Reported measurements

## K2Zn(SO4)2(H2O)6 (at 656 nm, greatest principal value)
Measured results
refractive index: 1.5

## CaAl2Si2O8(H2O)4.5 (at 589 nm, gismondine, greatest principal value)
Measured results
refractive index: 1.5